| compound | defect level below the conduction band [meV], experimental |
|---|---|
| GaAs (-/0 level, semi-insulating, from thermal emission under 1.42 eV illumination, for As vacancy) | 65 |
| SiC (P63mc, 4H, donor, hexagonal C site, for N) | 61.4 |
| ZnO (wurtzite, shallow donor, activation energy, for Zn interstitial) | 51 |
| SiC (P63mc, 6H, donor, cubic k1 site, for N) | 137.6 |
| SiC (6H, donor, hexagonal site, for N) | 85.5 |
| SiC (P63mc, 6H, vanadium acceptor, k2 site, tentative assignment, for V, 150 to 320 K) | 780 |
| ZnSe (donor, Zn site, for Ga) | 27.9 |
| Si (interstitial double donor, singly ionised Mg+, approximate, for Mg) | 254 |